## NH4Cl (solid, cubic, from single-crystal elastic constants, 293 K)
Experimental results
bulk modulus: 18 GPa

## W (polycrystal, annealed, commercial purity)
Experimental results
bulk modulus: 311 GPa